Laboratory data

compound, source, unit cell
"Cu25.45In8.51Ga15.43Se50.61 (I-42d, film, chalcopyrite)", experimental, "a = 5.67 Å, c = 11.24 Å"
"Pb2GeS4 (α, monoclinic)", experimental, b = 8.93 Å
"Li2MnBr4 (Fm-3m, powder, disordered cation-deficient NaCl type, 773 K)", experimental, a = 5.67 Å
YCrB4 (298 K), experimental, b = 11.47 Å
"Tm2S3 (III, Sb2S3 type)", experimental, "a = 10.48 Å, b = 3.81 Å, c = 10.35 Å"
"(PbSe)1.14(NbSe2)1 (powder, orthorhombic misfit layer, NbSe2 sublattice)", experimental, "a = 6.01 Å, b = 3.46 Å, c = 24.9 Å"
BeO (wurtzite), experimental, "a = 2.69 Å, c = 4.39 Å"
"Ca14Y5F43 (R-3, tveitite-(Y))", experimental, "a = 16.7 Å, c = 9.67 Å"
HgTl2SnS4 (tetragonal), experimental, c = 6.7 Å
"Mn2Ru0.52Ga (film, L2_1, cubic, out-of-plane parameter, film on MgO (001))", experimental, a = 6.01 Å
FeSb (hexagonal), experimental, c = 5.13 Å
"CuGeO3 (orthorhombic, approximate cell dimensions)", experimental, "a = 4.8 Å, b = 8.5 Å, c = 2.94 Å"
NH4ReO4 (I41/a), experimental, "a = 5.88 Å, c = 12.98 Å"
"CaKAl3Si3O12(H2O)5 (willhendersonite, triclinic cell)", experimental, "a = 9.21 Å, b = 9.22 Å, c = 9.5 Å"
TaFeSi (Co2Si type), experimental, "a = 6.16 Å, b = 3.71 Å, c = 7.09 Å"
Cd10(VO4)6Cl2 (apatite), experimental, a = 10.11 Å